Values from experiment

- CdS0.77Se0.23 (E1, lower of two modes, in the basal plane): zone-centre LO phonon (lab-measured) 198.5 cm⁻¹
- NiO (Fm-3m, NaCl-type, 298 K): zone-centre LO phonon (lab-measured) 577 cm⁻¹
- AlN (P63mc, wurtzite, E1, whisker): zone-centre LO phonon (lab-measured) 910 cm⁻¹
- InAs (4.2 K): zone-centre LO phonon (lab-measured) 243.3 cm⁻¹
- NaCl: zone-centre LO phonon (lab-measured) 260 cm⁻¹
- SiC (P63mc, 2H, A1, 298 K): zone-centre LO phonon (lab-measured) 968 cm⁻¹
- GaSb (F-43m, zincblende, 298 K): zone-centre LO phonon (lab-measured) 236 cm⁻¹
- GaN (P63mc, film, wurtzite, A1, C-doped 1e18 cm-3, on SiC substrate, 298 K): zone-centre LO phonon (lab-measured) 733.6 cm⁻¹
- CdS (film): zone-centre LO phonon (lab-measured) 309 cm⁻¹
- GaP0.977N0.023 (film, GaN-like mode, tensile strained on GaP, 298 K): zone-centre LO phonon (lab-measured) 498.3 cm⁻¹
- Ga0.496In0.504P (film, GaP-like mode, partially ordered alloy, 298 K): zone-centre LO phonon (lab-measured) 386 cm⁻¹
- SrF2 (Fm-3m, fluorite): zone-centre LO phonon (lab-measured) 391 cm⁻¹
- CdSe (hexagonal, 298 K): zone-centre LO phonon (lab-measured) 210 cm⁻¹
- NaI: zone-centre LO phonon (lab-measured) 182 cm⁻¹
- In0.53Ga0.47As (F-43m, film, zincblende, GaAs-type mode): zone-centre LO phonon (lab-measured) 270.5 cm⁻¹
- GaAs (substrate under epitaxial film, 300 K): zone-centre LO phonon (lab-measured) 291 cm⁻¹